Measured properties

composition, source, static permittivity
"ZnO (P63mc, zincite, microwave or radio frequency, along a)", experimental, 8.2
"GaAs (cubic, -43m, unclamped)", experimental, 12.5
"Al2O3 (ceramic, 99.5% purity, at 10 MHz, 298 K)", experimental, 9.58
"Al2O3 (ceramic, at 1 MHz, 99 wt% Al2O3)", experimental, 9.35